Laboratory data

[experimental] MnWO4 (tensor component 11, 5 to 500 kHz, along x1 axis, 298 K): static permittivity = 19.3
[experimental] (Ba0.9Sr0.1)4.2Sm9.2Ti18O54 (ceramic, at microwave frequency): static permittivity = 77
[experimental] Ba4(Nd0.88Bi0.12)9.3333Ti18O54 (ceramic, at 4 GHz): static permittivity = 95.8
[experimental] Pb(Mg0.3333Nb0.6667)0.67Ti0.33O3 (rhombohedral perovskite, 3m, single-domain, constant stress, along polarization, along c, 298 K): static permittivity = 640
[experimental] Bi2(Zn0.3333Nb0.6667)2O7 (Fd-3m, film, cubic pyrochlore, sol-gel film fired at 650 °C): static permittivity = 100
[experimental] SiO2 (amorphous, film, 0.2 um capacitor dielectric): static permittivity = 3.7
[experimental] Ba1.005Ti0.98Mn0.02O2.985 (ceramic, at 1 kHz, sintered in pure nitrogen, 213 to 433 K): static permittivity = 1500
[experimental] (NH4)2BeF4 (along b, 298 K): static permittivity = 10
[experimental] LiBr (Fm-3m, NaCl structure, 350 K): static permittivity = 13.54
[experimental] Li3.04Mg2NbO6 (ceramic, rock-salt structure, at 9.85 GHz, nominal composition with excess Li): static permittivity = 15.8
[experimental] Pb0.98La0.02(Zr0.65Ti0.35)0.995O3 (ceramic, PLZT 2/65/35): static permittivity = 650
[experimental] SnTe (Fm-3m, rock-salt, 300 K): static permittivity = 1200
[experimental] Al2O3 (ceramic, at 1 MHz, 99.6% alumina): static permittivity = 9.9
[experimental] Na2MoO4 (ceramic, α, at 13.394 GHz, sintered at 660 °C): static permittivity = 4.1
[experimental] Pb5Ge3O11 (298 K): static permittivity = 40
[experimental] La2Hf2O7 (amorphous, film, approximate, MBD film on Si): static permittivity = 18
[experimental] Nb2O5 (M, uncertainty 100, along needle axis): static permittivity = 200
[experimental] GaSb (cubic): static permittivity = 15.7
[experimental] Li2GeO3 (SAW substrate): static permittivity = 9.5
[experimental] Sr2ErNbO6 (ceramic, microwave frequency): static permittivity = 32
[experimental] CdS (hexagonal (6mm), clamped, along c): static permittivity = 9.53
[experimental] Ca2B6O11(H2O)5 (at 1 kHz, along x1, 293 K): static permittivity = 20
[experimental] BaGa0.2Fe11.8O19 (ceramic, M-type hexaferrite, 6.6% porous, sintered with 3 wt% Bi2O3): static permittivity = 13.41
[experimental] BaTiO3 (film, polycrystalline film, plasma-enhanced MOCVD): static permittivity = 300
[experimental] Mg4TaNb0.975V0.025O9 (ceramic, microwave frequency): static permittivity = 12
[experimental] LiF (at 1 kHz, 293 to 298 K): static permittivity = 8.9
[experimental] CaSiO3 (ceramic, α, at microwave frequency): static permittivity = 6.82
[experimental] SrTiO3 (cubic perovskite, 298 K): static permittivity = 300
[experimental] P: static permittivity = 4.1
[experimental] NdAlO3 (approximate): static permittivity = 22.5
[experimental] Pb0.92La0.08Zr0.637Ti0.343O3 (film, 1 kHz-1 MHz, low field): static permittivity = 1500
[experimental] (Pb0.94Sr0.06)(Ti0.47Zr0.53)O3 (ceramic, poled, perpendicular to poling axis, constant strain): static permittivity = 730